[measured] ErGa2 (hexagonal, zero field, moments along c): magnetic order = antiferromagnetic